compound	band gap (measured) [eV]
CuGaSe2 (I-42d, chalcopyrite, direct)	1.67
CdS (film, approximate value, highly doped n-type layer)	2.5
K3Rb3Zn4Sn3Se13 (trigonal)	2.6
ZnSe (film, band edge of film on GaAs, photoreflectance)	2.67
Ba2Bi3Nb2O11I (Sillén-Aurivillius perovskite (n = 2))	2.3
Si (indirect, 300 K)	1.12
In0.5Ga0.5As (approximate value)	0.8
GaN (P63mc, wurtzite, near-band-edge emission peak energy, epitaxial microdisks, photoluminescence, 298 K)	3.38
SiO2 (amorphous, film, ALD film)	8.7
SiC (β)	2.39
RbCl (film, absorption shoulder assigned to onset of band-to-band transitions, optical absorption)	8.2
GaN (wurtzite)	3.3
Cu2O (cuprite)	2.0
SrSe (indirect, X-Γ, 2 K)	3.81
Sb2Se3	1.15
ZnSe	2.69
TiO2 (I41/amd, powder, anatase, commercial powder, 9 m2/g)	3.28
Cu2BaSnS4 (trigonal)	1.88
AlAs (F-43m, zincblende, indirect, 298 K)	2.23
PbS (195 K)	0.4
CdS (F-43m, sphalerite, 298 K)	2.42
SnS (film, orthorhombic, indirect, chemical bath deposited at 20-50 °C)	1.15
ZnS	3.63
FeSi2 (β, indirect, optical measurements, 298 K)	0.77